Co2Si | experimental | heat of fusion 69 kJ/mol
Sm | experimental | heat of fusion 8.63 kJ/mol
Si (crystalline) | experimental | heat of fusion 50 kJ/mol
Rb (bcc) | experimental | heat of fusion 2.2 kJ/mol
Tl (Solid II) | experimental | heat of fusion 4.268 kJ/mol
AgCN | experimental | heat of fusion 11.5 kJ/mol
TaCl5 | experimental | heat of fusion 35.1 kJ/mol
CuO | experimental | heat of fusion 37.26 kJ/mol
Zn (P63/mmc, hcp) | experimental | heat of fusion 6.67 kJ/mol
P (yellow) | experimental | heat of fusion 0.649 kJ/mol
MoF6 | experimental | heat of fusion 4.33 kJ/mol
AgCl | experimental | heat of fusion 12.73 kJ/mol
AgF | experimental | heat of fusion 16.7 kJ/mol
Al2O3 (α) | experimental | heat of fusion 111.1 kJ/mol
CO (solid) | experimental | heat of fusion 0.837 kJ/mol
CaAl2 (cubic) | experimental | heat of fusion 63.2 kJ/mol
Fe3O4 (Fd-3m, magnetite) | experimental | heat of fusion 138 kJ/mol
Ti | experimental | heat of fusion 15.52 kJ/mol
Pd (Fm-3m, fcc) | experimental | heat of fusion 16.736 kJ/mol
Na2CO3 (hexagonal) | experimental | heat of fusion 29.7 kJ/mol
NaNO3 | experimental | heat of fusion 15.5 kJ/mol
CsCl (Fm-3m, NaCl type) | experimental | heat of fusion 20.25 kJ/mol
MgO | experimental | heat of fusion 77.3 kJ/mol
Co2SiO4 | experimental | heat of fusion 100.4 kJ/mol
As2Te3 | experimental | heat of fusion 46.9 kJ/mol
K2Cr2O7 (monoclinic) | experimental | heat of fusion 35.61 kJ/mol
Cs (Im-3m, bcc) | experimental | heat of fusion 2.092 kJ/mol
WCl5 (difference of second-law sublimation and vaporization enthalpies) | experimental | heat of fusion 20.573 kJ/mol
RbNbCl6 | experimental | heat of fusion 9.4 kJ/mol
K | experimental | heat of fusion 2.353 kJ/mol
Mg | experimental | heat of fusion 8.899 kJ/mol
I2 | experimental | heat of fusion 15.5 kJ/mol